Measured properties

Measurements on Ti0.984Co0.016 (for Ti) yield an activation energy of diffusion of 145.3 kJ/mol.
Measurements on W (for W) yield an activation energy of diffusion of 640 kJ/mol.
Measurements on Fe (Im-3m, α, for N) yield an activation energy of diffusion of 76.53 kJ/mol.
Measurements on Cu (for Sb, 873 to 1275 K) yield an activation energy of diffusion of 175.8 kJ/mol.
Measurements on Zn (for Zn, along c) yield an activation energy of diffusion of 91.3 kJ/mol.
Measurements on InAs (for S, 900 to 1200 K) yield an activation energy of diffusion of 212 kJ/mol.
By experiment, one obtains for Mo (for Fe, 1273 to 1623 K) an activation energy of diffusion of 346.2 kJ/mol.
By experiment, one obtains for Ag (for Au, 923 to 1223 K) an activation energy of diffusion of 190.5 kJ/mol.
Measurements on Fe (γ, for Ni) yield an activation energy of diffusion of 283 kJ/mol.
By experiment, one obtains for Ti (Im-3m, β, listed as inter-diffusion, for Al, 1193 to 1873 K) an activation energy of diffusion of 213.1 kJ/mol.
Measurements on NaBr (for Na, 770 to 950 K) yield an activation energy of diffusion of 147 kJ/mol.
Measurements on Al2O3 (for O, 1773 to 2053 K) yield an activation energy of diffusion of 637 kJ/mol.
Measurements on Ca2Mg5Si8O22(OH)2 (tremolite, diffusion of water, for H2O) yield an activation energy of diffusion of 163 kJ/mol.
By experiment, one obtains for Ge (intrinsic, for Ge, 808 to 1177 K) an activation energy of diffusion of 298 kJ/mol.
Measurements on Ni (for P) yield an activation energy of diffusion of 284 kJ/mol.
By experiment, one obtains for TiO2 (for O) an activation energy of diffusion of 252.04 kJ/mol.
Measurements on Au (for Ag, 1004 to 1323 K) yield an activation energy of diffusion of 169.3 kJ/mol.
Measurements on Co (polycrystal, paramagnetic range, for S, 1423 to 1523 K) yield an activation energy of diffusion of 226.1 kJ/mol.
Measurements on Zr (α, for H) yield an activation energy of diffusion of 39.6 kJ/mol.
Measurements on (ZrO2)0.905(Y2O3)0.095 (self-diffusion, 18O2 exchange gas, for O) yield an activation energy of diffusion of 84 kJ/mol.
Measurements on Fe (Fm-3m, fcc, for C) yield an activation energy of diffusion of 144.2 kJ/mol.
By experiment, one obtains for W (Im-3m, bcc, for N) an activation energy of diffusion of 119 kJ/mol.
By experiment, one obtains for Fe (γ, for C) an activation energy of diffusion of 148 kJ/mol.
Measurements on Fe (reported data scattered, for H) yield an activation energy of diffusion of 10.13 kJ/mol.